Reported measurements

formula	density (experimental) [g/cm³]
ZnS (F-43m, sphalerite, natural, 0.15% Fe total impurity, 298 K)	4.09
AlN (ceramic, hot-pressed, porosity below 1%)	3.23
ThO2 (ceramic, fluorite, 298 K)	10.05
KCeGeSe4 (monoclinic, calculated from X-ray cell)	4.57
Na2Ti2Si2O9 (lorenzenite)	3.43
Mn3(PO4)2(H2O)3 (reddingite)	3.102
Co (hexagonal, 173 K)	8.8837
SiC (carborundum (uniaxial))	3.17
UO2 (uraninite)	10.6
Hf5Si3 (P63/mcm, D8_8 hexagonal, calculated from lattice constants)	10.8
Nd (close-packed hexagonal, 293 K)	7.004
NaAlSi2O6 (jadeite, natural jade)	3.34
Yb2Si2O7 (C2/m, keiviite-(Yb), thortveitite type, calculated from natural mineral's cell)	6.04
ThO2 (thorianite, specific gravity of mineral)	9.99
Ca(Cr0.5Ta0.5)O3 (perovskite-type)	5.951
Al2O3 (R-3c, sapphire, 298 K)	3.983
PbS (Fm-3m, rock-salt (galena), approximate)	7.6
Y1.95Zr0.025O2.975 (2.5 mol% ZrO2 in Y2O3)	5.04
Fe7Si8O22(OH)2 (grunerite, 298 K)	3.597
BeAl2O4 (chrysoberyl, natural gem, from specific gravity)	3.73
Rb4Sn5P4Se20 (trigonal, directly measured density)	4.64
CuUO4(H2O)2 (vandenbrandeite)	5.03
NiSO4(H2O)7 (P212121, morenosite)	1.976
TlS (I4/mcm, tetragonal)	7.61